Reported measurements

In the laboratory, Gd (298 K) shows a standard entropy of 68 J/(mol K).
In the laboratory, VOSO4 (298 K) shows a standard entropy of 109 J/(mol K).
According to lab measurements, KCl (298 K) has a standard entropy of 83 J/(mol K).
According to lab measurements, ZnSO4(H2O)6 (monoclinic, 298 K) has a standard entropy of 364 J/(mol K).
According to lab measurements, PbSO4 (Pnma, anglesite, 298 K) has a standard entropy of 147 J/(mol K).
According to lab measurements, NaVO3 (monoclinic, 298 K) has a standard entropy of 114 J/(mol K).
According to lab measurements, Fe3C (298.15 K) has a standard entropy of 101 J/(mol K).
According to lab measurements, Nb2O5 (high-temperature form) has a standard entropy of 137 J/(mol K).
According to lab measurements, Ge (298 K) has a standard entropy of 31 J/(mol K).
In the laboratory, HgS (cinnabar, 298.15 K) shows a standard entropy of 82 J/(mol K).
According to lab measurements, AgI (298 K) has a standard entropy of 114 J/(mol K).
In the laboratory, SiC (P63mc, alpha (6H), 298.15 K) shows a standard entropy of 16 J/(mol K).
According to lab measurements, CeVO3 (298 K) has a standard entropy of 117 J/(mol K).
According to lab measurements, Hg2I2 (298 K) has a standard entropy of 234 J/(mol K).
According to lab measurements, Ti3O5 (298 K) has a standard entropy of 129 J/(mol K).
According to lab measurements, Pb2SiO4 has a standard entropy of 187 J/(mol K).
According to lab measurements, Cs2CO3 (298 K) has a standard entropy of 204 J/(mol K).
In the laboratory, Sc6WO12 shows a standard entropy of 351 J/(mol K).
According to lab measurements, U (298 K) has a standard entropy of 50 J/(mol K).
In the laboratory, Ag (Fm-3m, fcc, annealed, 298.15 K) shows a standard entropy of 43 J/(mol K).
According to lab measurements, Ba (α, cubic) has a standard entropy of 61 J/(mol K).
In the laboratory, Ho (P63/mmc, hcp, 298 K) shows a standard entropy of 75 J/(mol K).
In the laboratory, BaUO4 (298 K) shows a standard entropy of 169 J/(mol K).
In the laboratory, CuBr2 shows a standard entropy of 134 J/(mol K).
In the laboratory, KAlSi3O8 (C2/m, sanidine, 298.15 K) shows a standard entropy of 233 J/(mol K).
According to lab measurements, OsO4 (monoclinic, 298 K) has a standard entropy of 137 J/(mol K).
In the laboratory, FeS (298 K) shows a standard entropy of 60 J/(mol K).
According to lab measurements, Mg2TiO4 (298 K) has a standard entropy of 115 J/(mol K).
According to lab measurements, H3BO3 (298 K) has a standard entropy of 90 J/(mol K).
In the laboratory, Cr2(SO4)3 (298 K) shows a standard entropy of 259 J/(mol K).
In the laboratory, LiAlSiO4 (β-eucryptite, 298 K) shows a standard entropy of 104 J/(mol K).
In the laboratory, ICl3 (298 K) shows a standard entropy of 172 J/(mol K).